Experimental results

formula & method & melting point [°C] \\
\hline
SeO2 & experiment & 340 \\
Cr0.5Li1.5VO4 (Fd-3m, spinel) & experiment & 910 \\
Ti2Ni (incongruent, peritectic) & experiment & 984 \\
Sc(ReO4)3 (triclinic) & experiment & 735 \\
Dy & experiment & 1410 \\
CaZnF4 & experiment & 796 \\
Ta3B4 (δ, orthorhombic) & experiment & 2990 \\
KOH (β) & experiment & 405 \\
GdTl3 (Pm-3m, AuCu3 type) & experiment & 965 \\
MoGe2 (incongruent, peritectic) & experiment & 1100 \\
Sn3S4 & experiment & 710 \\
Be (P63/mmc, hcp) & experiment & 1280 \\